Reported measurements

formula	density (lab-measured) [g/cm³]
Na2CO3(H2O)10 (C2/c, X-ray density)	1.454
Co(NH3)6I3	2.63
Y2O2S (hexagonal)	4.9
BaSi2O5(H2O)3 (P21/c, krauskopfite)	3.14
BaTiSi3O9 (benitoite)	3.68
SiO2 (quartz, twinned pegmatite quartz, unheated, 298 K)	2.65
C (α-graphite, ideal crystal)	2.266
NiP3 (Im-3, CoAs3 type, 291 K)	4.19
ZnGa2Te4 (I-4, defect chalcopyrite, structure uncertain)	5.67
TiO2 (powder, rutile, pigment, given as specific gravity)	4.2
NiSiF6(H2O)6 (trigonal)	2.134
H6K3Al5(PO4)8(H2O)18 (taranakite, measured specific gravity)	2.15